Reported measurements

Fe2O3 (R-3c, hematite, minority carriers) | lab-measured | hole mobility 0.2 cm²/(V s)